Experimental results

- Li (cubic, 298 K): shear modulus (measured) 3.35 GPa
- SiC: shear modulus (measured) 172 GPa
- NbC0.97 (polycrystal, hot-pressed, adjusted to zero porosity, 298 K): shear modulus (measured) 214 GPa
- Ag (fcc, commercial purity): shear modulus (measured) 28 GPa
- Pd (face-centered cubic): shear modulus (measured) 51.1 GPa
- SrTiO3 (Pm-3m, cubic perovskite): shear modulus (measured) 117 GPa
- SiO2 (ceramic, density 2.63 g/cm3): shear modulus (measured) 42 GPa
- Au: shear modulus (measured) 27.7 GPa
- Sn (polycrystal, rolled): shear modulus (measured) 20.8 GPa
- Nb: shear modulus (measured) 38 GPa
- Li (Im-3m, bcc): shear modulus (measured) 4.3 GPa
- Ni (value used in dislocation work-hardening analysis): shear modulus (measured) 82.96 GPa
- W: shear modulus (measured) 165 GPa
- Pt (fcc): shear modulus (measured) 61.2 GPa
- Cu (polycrystal, commercial sheet): shear modulus (measured) 45 GPa
- Cu (Fm-3m, fcc): shear modulus (measured) 44 GPa